Values from experiment

Mg (dilute Au impurity in host (197Pt-doped), relative to Au metal, for Au, 4.2 K) | measured | isomer shift 6.3 mm/s
BaFe10Mn2O19 (hexaferrite, 12k site, relative to alpha-Fe, for Fe, 80 K) | measured | isomer shift 0.34 mm/s
Bi3Fe5O12 (amorphous, relative to α-Fe at room temperature, for Fe, 298 K) | measured | isomer shift 0.34 mm/s
Fe2F5(H2O)7 (relative to iron metal; Fe(II) site, Fe(H2O)6, for Fe, 300 K) | measured | isomer shift 1.2 mm/s
SnO (tetragonal, relative to α-Sn, for Sn) | measured | isomer shift 0.7 mm/s
Te (against 125I/Cu, for Te, 80 K) | measured | isomer shift 0.7 mm/s
SrFeO3 (perovskite, relative to alpha-Fe, for Fe, 4.2 K) | measured | isomer shift 0.11 mm/s
Co3O4 (B site, vs alpha-Fe, 57Co-doped source, emission sign convention (opposite to absorber), for Fe, 298 K) | measured | isomer shift -0.53 mm/s
SnI2 (relative to α-Sn, for Sn) | measured | isomer shift 2 mm/s
SnF4 (relative to SnO2, for Sn, 77 K) | measured | isomer shift -0.4 mm/s
Eu0.67MoO4 (scheelite type, Eu(III) site, relative to EuF3, for Eu) | measured | isomer shift 0.7 mm/s
Ba(IO3)2 (129I, relative to ZnTe, for I, 80 K) | measured | isomer shift 1.1 mm/s